Laboratory data

| composition | core-level binding energy [eV], experimental |
|---|---|
| Sr3WO6 (powder, double perovskite, 4f5/2, W6+, doped with 0.5% Mn4+, before Al reduction, for W) | 37.48 |
| NaPdF4 (1s, for Na) | 1072.5 |
| ZnO (P63mc, film, wurtzite, 2p3/2, C 1s at 284.6 eV, Ar+ sputtered, for Zn) | 1021.7 |
| CdO (1s, C 1s = 284.6 eV reference, for O) | 528.6 |